Measured properties

IrSbS (tolovkite, cobaltite type) | experimental | unit cell a = 6.025 Å
Nb2C (hexagonal, in equilibrium with NbC, 32.4 at.% C overall) | experimental | unit cell a = 3.119 Å, c = 4.966 Å